Experimental results

compound & method & static permittivity \\
\hline
LiTaO3 (clamped (constant strain), along a, 298 K) & experiment & 38 \\
(Bi0.5Na0.5TiO3)0.82(Bi0.5K0.5TiO3)0.16(KNbO3)0.02 (at 1 kHz) & experiment & 1440 \\
PbMg0.3Nb0.6Ti0.1O3 (ceramic, perovskite, at 1 kHz, sintered at 1100 C, 97-99% dense, 298 K) & experiment & 22200 \\
SiO2 (amorphous, fused quartz, at 3.0 GHz, 298 K) & experiment & 3.8 \\
RbCl & experiment & 4.5 \\
TlI (1 kHz to 10 MHz, 298 K) & experiment & 22 \\
CaMoO4 (I41/a, ceramic, scheelite, microwave, 2% Mo excess, sintered at 1000 C) & experiment & 9.5 \\
BaZr0.35Ti0.65O3 (film, perovskite, zero field, low frequency, polycrystalline film on Pt/Ti/SiO2/Si, 298 K) & experiment & 419 \\
TlNO3 (at 27-37 GHz) & experiment & 14 \\
SiO2 (film, BEA zeolite, pure-silica zeolite, polycrystalline film) & experiment & 2.3 \\
CeO2 (Fm-3m, ceramic, fluorite, microwave frequency, 94% dense, sintered at 1650 C) & experiment & 24 \\
Sr(Y0.5Nb0.5)O3 (ceramic, at microwave frequencies) & experiment & 32 \\
CaSO4 (anhydrite, at MHz frequencies) & experiment & 6.5 \\
SrBi4Ti4O15 (film, at 1 kHz, spin-coated, annealed at 600 C, random orientation) & experiment & 181 \\
TlCl (cubic, at 2 MHz) & experiment & 32 \\